Researchers measured K3Yb(SO4)3 (monoclinic, setting Bb with unique axis c (angle is gamma)) and found that its unit cell is a = 10.39 Å, b = 8.99 Å, c = 14.65 Å.
Researchers measured TaFeTe4 (α, before annealing) and found that its unit cell is a = 12.43 Å.
Researchers measured BaLa2Fe2O7 (tetragonal, approximate value) and found that its unit cell is a = 3.95 Å.
When PuSi2 (I41/amd, α, ThSi2 type) is measured, the unit cell is a = 3.97 Å, c = 13.55 Å.
When Al(OH)3 (bayerite) is measured, the unit cell is a = 4.716 Å, b = 8.679 Å, c = 5.06 Å.
Researchers measured Nd1.1217Fe4B4 (Fe-B sublattice subcell of composite structure, 298 K) and found that its unit cell is c = 3.902 Å.
When Gd2Si2O7 (powder, type B (triclinic)) is measured, the unit cell is a = 6.624 Å, b = 6.679 Å, c = 12.132 Å.
When NaAlSi3O8 (high albite) is measured, the unit cell is a = 8.16 Å, c = 7.11 Å.